Reported measurements

## Al (673 K)
Measured results
thermal conductivity: 216 W/(m K)

## Mo (773 K)
Measured results
thermal conductivity: 126 W/(m K)

## TiO2 (P42/mnm, rutile, along c, 313 K)
Measured results
thermal conductivity: 13 W/(m K)

## Pt (fcc)
Measured results
thermal conductivity: 74 W/(m K)

## TiB2 (hexagonal)
Measured results
thermal conductivity: 65 W/(m K)

## YbB6 (ceramic, total, hot-pressed, 298 K)
Measured results
thermal conductivity: 25 W/(m K)

## Pt (373 K)
Measured results
thermal conductivity: 72 W/(m K)

## C (graphite, pyrolytic, along c, 600 K)
Measured results
thermal conductivity: 2.7 W/(m K)

## In (solid at melting point, 430 K)
Measured results
thermal conductivity: 76 W/(m K)

## BN (F-43m, polycrystal, cubic (zincblende), polycrystalline compact, 300 K)
Measured results
thermal conductivity: 200 W/(m K)

## Cs (273 K)
Measured results
thermal conductivity: 37 W/(m K)

## Pb (99.9% pure, 373 K)
Measured results
thermal conductivity: 33 W/(m K)

## H2O (ice I)
Measured results
thermal conductivity: 2.1 W/(m K)

## Fe (773 K)
Measured results
thermal conductivity: 45 W/(m K)

## Fe3C (cementite, 300 K)
Measured results
thermal conductivity: 8 W/(m K)

## ZnO (1273 K)
Measured results
thermal conductivity: 5 W/(m K)